Experiment gives CdTiO3 (R-3, E2_2 (ilmenite type)) a unit cell of a = 5.26 Å, c = 14.94 Å.

Experiments find that Cu3Sn (ε, base-centred orthorhombic) has a unit cell of a = 5.529 Å, b = 47.75 Å, c = 4.323 Å.

Experiment gives MgO a unit cell of a = 4.215 Å.

Experiments find that LaPtBN (tetragonal) has a unit cell of a = 3.824 Å, c = 7.865 Å.

Experiments find that TlFe2S3 (picotpaulite) has a unit cell of a = 5.4 Å, b = 10.72 Å, c = 9.04 Å.

Experiment gives Mn (I4/mmm, γ (A6 tetragonal), face-centred tetragonal cell, 298 K) a unit cell of a = 3.782 Å, c = 3.533 Å.

Experiment gives Na2Ti7O15 a unit cell of a = 14.9 Å, b = 3.74 Å, c = 20.9 Å.

Experiment gives GdCo0.6Ni0.4 (I41/amd, MoB type) a unit cell of a = 3.939 Å, c = 21.12 Å.

Experiment gives Ba(La0.5Re0.5)O3 (Fm-3m, (NH4)3FeF6 type ordered perovskite) a unit cell of a = 8.58 Å.

Experiment gives Ca5(AsO4)3(OH) (apatite) a unit cell of a = 9.7 Å, c = 6.93 Å.

Experiments find that Ag2GeS3 (orthorhombic) has a unit cell of c = 6.344 Å.

Experiments find that Mn4AsSi3O12(OH) (tiragalloite) has a unit cell of a = 6.66 Å, b = 19.92 Å, c = 7.67 Å.

Experiments find that Sm2(SO4)3(H2O)8 (alternative monoclinic cell setting, beta near 118 deg) has a unit cell of a = 20.3 Å, b = 6.76 Å, c = 13.53 Å.

Experiments find that NaH (Fm-3m, NaCl type) has a unit cell of a = 4.897 Å.

Experiments find that Cr (Im-3m, bcc) has a unit cell of a = 2.885 Å.

Experiments find that Ti2TlC (211 MAX phase) has a unit cell of a = 3.15 Å, c = 13.98 Å.

Experiment gives Dy0.7Hf0.3Al3 (Pm-3m, AuCu3 type) a unit cell of a = 4.186 Å.

Experiment gives MoAlP (hexagonal) a unit cell of a = 4.76 Å.

Experiment gives Ti3S4 (room-temperature form, similar to NiAs) a unit cell of a = 3.43 Å.

Experiment gives CaCO3 (aragonite) a unit cell of a = 4.961 Å, b = 7.97 Å, c = 5.742 Å.

Experiments find that NiI2(H2O)6 (hexagonal) has a unit cell of a = 7.67 Å, c = 4.87 Å.

Experiments find that Li2VOP2O7 has a unit cell of a = 7.467 Å, b = 12.442 Å, c = 6.21 Å.

Experiment gives NiTe2 (P-3m1, powder, CdI2 type) a unit cell of a = 3.843 Å.

Experiment gives W2C (P-3m1) a unit cell of a = 2.997 Å, c = 4.728 Å.

Experiments find that Mg(H2O)6TiF6 (S6_1) has a unit cell of a = 9.79 Å, c = 9.87 Å.

Experiment gives NbS2Cl2 (NbS2Cl2 type, monoclinic, C2/m cell) a unit cell of c = 6.68 Å.

Experiments find that K2Ag2SnTe4 (tetragonal) has a unit cell of c = 7.425 Å.

Experiments find that EuNd2Se4 (I-43d, Th3P4 type) has a unit cell of a = 8.95 Å.

Experiment gives NbN (cubic NbN III, nitrogen-deficient, 11.8-12.4% N) a unit cell of a = 4.389 Å.

Experiment gives EuSO4 (powder) a unit cell of c = 6.861 Å.

Experiment gives GdFe2 (degassed in ultrahigh vacuum at about 950 C) a unit cell of a = 7.36 Å.

Experiment gives Co(IO3)2(H2O)4 a unit cell of a = 8.514 Å, b = 6.572 Å, c = 8.37 Å.